compound, source, transverse speed of sound [m/s]
"Nb4AlC3 (413 MAX phase, average, in the basal plane)", measured, 4675
Na, measured, 1620
Ni (from measured elastic properties), measured, 2960
PbMoO4 (along c), measured, 1990
B4C (ceramic), measured, 8897
"LiNbO3 (R3c, congruent composition, quasi-transverse, polarised along Z, along Y)", measured, 4494.3
"Mg (annealed, 298 K)", measured, 3050
Al2O3 (along c), measured, 6300
"TiS2 (polycrystal, textured, faster mode, governed by intralayer bonding, in the basal plane)", measured, 3295
"Zn4Si2O7(OH)2(H2O) (hemimorphite, single observed shear mode, near a-b plane; along = direction cosines, along [-0.89,0.455,0.011], 298 K)", measured, 2465
Ta (293 K), measured, 2036
Al68.7Pd21.7Mn9.6 (icosahedral quasicrystal), measured, 3595